Q: What activation energy of ionic conduction has been measured for AgI (β, from fit of sigma, along c, 288 to 358 K)?
A: 0.61 eV.

Task: give the experimental result for LiH (carriers believed to be both Li and H ions, elevated temperature).
Answer: activation energy of ionic conduction 1.7 eV

Q: What activation energy of ionic conduction has been measured for (ZrO2)0.9(Sc2O3)0.1 (fluorite, dopant percentage taken as mol%, for O)?
A: 0.65 eV.

Task: give the experimental result for RbCl (Fm-3m, NaCl structure, close to melting point).
Answer: activation energy of ionic conduction 2.12 eV

Q: What activation energy of ionic conduction has been measured for Ce0.82Dy0.155Sr0.025O2 (ceramic, grain conductivity, sintered at 1300 C, oxygen-deficient, for O, 523 to 773 K)?
A: 0.88 eV.

Q: What activation energy of ionic conduction has been measured for (Na2O)2(Al2O3)11 (beta alumina, excess soda compensated by interstitials, from log(sigma T) vs 1/T, for Na)?
A: 0.3 eV.

Task: give the experimental result for TiO2 (ceramic, undoped, oxygen pressure 3.4e-13 atm, Ti interstitials inferred as carrier, for Ti, 1115 to 1255 K).
Answer: activation energy of ionic conduction 2.7 eV

Q: What activation energy of ionic conduction has been measured for KBr (extrinsic, low-temperature range, 523 to 673 K)?
A: 0.97376 eV.

Q: What activation energy of ionic conduction has been measured for Ce0.8Gd0.2O1.9 (Fm-3m, ceramic, fluorite, bulk (grain) conductivity, 98.5% dense, Gd-doped ceria, for O, 573 to 973 K)?
A: 0.97 eV.

Q: What activation energy of ionic conduction has been measured for Mg0.35(Zr0.85Nb0.15)2(PO4)3 (for Mg)?
A: 0.95 eV.

Q: What activation energy of ionic conduction has been measured for Ce0.8Sm0.16Ca0.03Ba0.01O1.88 (ceramic, total conductivity in air, oxygen content nominal, for O, 623 to 873 K)?
A: 0.88 eV.

Q: What activation energy of ionic conduction has been measured for Na2GeS3 (amorphous, melt-quenched glass, for Na)?
A: 0.51 eV.

Q: What activation energy of ionic conduction has been measured for KCl (undoped)?
A: 0.99 eV.

Q: What activation energy of ionic conduction has been measured for Li1.5Al0.5Ge1.5P3O12 (for Li)?
A: 0.35 eV.

Q: What activation energy of ionic conduction has been measured for Pb0.97Y0.03SnF4.03 (polycrystal, above the inflection at 435-475 K, from σT Arrhenius plot, for F)?
A: 0.25 eV.

Task: give the experimental result for NaCl (low-temperature range, from ln(sigma) vs 1/T, 643 to 833 K).
Answer: activation energy of ionic conduction 0.87897 eV

Q: What activation energy of ionic conduction has been measured for NaAl11O17 (P63/mmc, polycrystal, β-alumina, bulk (grain interior) component, for Na, 223 to 626 K)?
A: 0.19 eV.

Q: What activation energy of ionic conduction has been measured for (ZrO2)0.92(Gd2O3)0.08 (from conductivity in air, for O, 673 to 1123 K)?
A: 1 eV.

Q: What activation energy of ionic conduction has been measured for KH2PO4 (above about 180 C, from sigma proportional to exp(-U/kT), for H, along c)?
A: 0.78 eV.

Task: give the experimental result for H3Sb3O6(Si2O7)(H2O)6 (powder, protonic, pressed powder pellet equilibrated at 60% relative humidity, for H, 223 to 298 K).
Answer: activation energy of ionic conduction 0.45 eV

Task: give the experimental result for Th0.97Ca0.03O1.97 (ceramic, fluorite, total conductivity in air, below 1100 C, for O).
Answer: activation energy of ionic conduction 1.21 eV

Q: What activation energy of ionic conduction has been measured for LiBO2 (amorphous, film, glass thin film, parallel to film surface, for Li)?
A: 0.74 eV.

Task: give the experimental result for Gd2Zr2O7 (pyrochlore, dc conductivity, for O).
Answer: activation energy of ionic conduction 1 eV

Task: give the experimental result for BaCe0.85Yb0.15O3 (oxygen-deficient, protonic conduction, for H).
Answer: activation energy of ionic conduction 0.54 eV